{"formula": "Al2O3 (ceramic, 99.5% Al2O3, dense)", "source": "measured", "static permittivity": 9.27}
{"formula": "Ba0.5Sr0.5TiO3 (ceramic, perovskite, at 1-100 MHz, about 95% dense, tape-cast)", "source": "measured", "static permittivity": 1600}
{"formula": "PbS", "source": "measured", "static permittivity": 170}
{"formula": "Ba2NaNb5O15 (orthorhombic, along a, 298 K)", "source": "measured", "static permittivity": 240}
{"formula": "Pb0.45Ca0.55Fe0.405Nb0.405Sn0.09Ti0.1O3 (ceramic, at microwave frequencies)", "source": "measured", "static permittivity": 92}
{"formula": "NaCl (Fm-3m, NaCl structure, 350 K)", "source": "measured", "static permittivity": 6.02}
{"formula": "TiO2 (ceramic, approximate, high-purity, microwave frequency)", "source": "measured", "static permittivity": 100}
{"formula": "Ba0.2La4Ti3.2O12.6 (ceramic, microwave frequency)", "source": "measured", "static permittivity": 42}
{"formula": "BeO (ceramic, at MHz, commercial sintered ceramic)", "source": "measured", "static permittivity": 6.5}
{"formula": "Ba2NaNb5O15 (orthorhombic tungsten bronze, along b, 298 K)", "source": "measured", "static permittivity": 228}
{"formula": "Ba2Ti9O20 (ceramic, at microwave frequency, approximate)", "source": "measured", "static permittivity": 40}
{"formula": "CsI (Pm-3m, CsCl structure, 300 K)", "source": "measured", "static permittivity": 6.56}
{"formula": "NaCl (Fm-3m, halite, at 1 MHz)", "source": "measured", "static permittivity": 5.9}
{"formula": "SrLaAlO4 (at 10 GHz, along c, 300 K)", "source": "measured", "static permittivity": 20}
{"formula": "PbSO4 (293 K)", "source": "measured", "static permittivity": 14.3}
{"formula": "BaSnO3 (ceramic, perovskite)", "source": "measured", "static permittivity": 20}
{"formula": "Bi4Ge3O12 (cubic, clamped)", "source": "measured", "static permittivity": 16}
{"formula": "Pb0.93La0.07(Zr0.65Ti0.35)0.9825O3 (ceramic)", "source": "measured", "static permittivity": 1850}
{"formula": "BaZn0.2967Ni0.025Ta0.6433Zr0.035O3 (ceramic, perovskite, microwave frequency)", "source": "measured", "static permittivity": 29}
{"formula": "SiO2 (amorphous, at 60 Hz to 100 MHz)", "source": "measured", "static permittivity": 3.8}
{"formula": "Ca(La0.5Nb0.5)O3 (ceramic, perovskite, microwave frequency)", "source": "measured", "static permittivity": 23}
{"formula": "Al2O3 (sapphire, along c)", "source": "measured", "static permittivity": 11.5}
{"formula": "SiO2 (amorphous, fused quartz, at 100 MHz, 293 K)", "source": "measured", "static permittivity": 3.75}
{"formula": "InP (F-43m, zincblende)", "source": "measured", "static permittivity": 12.1}